Researchers measured U(SO4)2 (fit over 150-300 K) and found that its Curie-Weiss temperature is -110 K.
When Na8(AlSiO4)6 (sodalite) is measured, the Curie-Weiss temperature is -200 K.
When URh2Sn (Pnma, Fe3C type) is measured, the Curie-Weiss temperature is -200 K.
Researchers measured Gd (P63/mmc, hcp) and found that its Curie-Weiss temperature is 310 K.
Researchers measured Ce (P63/mmc, β, polycrystal or average) and found that its Curie-Weiss temperature is -41 K.
When NaSmMnWO6 (P21) is measured, the Curie-Weiss temperature is -43 K.
Researchers measured (Rh0.75Ru0.25)0.99Fe0.01 (from excess susceptibility of dilute Fe) and found that its Curie-Weiss temperature is -17 K.
Researchers measured Yb0.991Fe4Sb12 (filled skutterudite) and found that its Curie-Weiss temperature is 50 K.
When Tb is measured, the Curie-Weiss temperature is 232 K.
Researchers measured LaTi0.2Co0.8O3 and found that its Curie-Weiss temperature is -14 K.
When Cu0.977Mn0.023 (2 wt% Mn, 273 to 488 K) is measured, the Curie-Weiss temperature is -5 K.
Researchers measured Eu3SiO5 and found that its Curie-Weiss temperature is 19 K.
Researchers measured TbH2.10 and found that its Curie-Weiss temperature is -7 K.
When Mn0.0296Cu0.9704 (slow-cooled solid solution) is measured, the Curie-Weiss temperature is 25 K.
Researchers measured (Tb0.02Y0.98)2Ti2O7 (Fd-3m, pyrochlore) and found that its Curie-Weiss temperature is -6 K.
Researchers measured UIr4Al15 and found that its Curie-Weiss temperature is -54 K.
Researchers measured MnCl2(H2O)4 (P21/c, monoclinic) and found that its Curie-Weiss temperature is -1.8 K.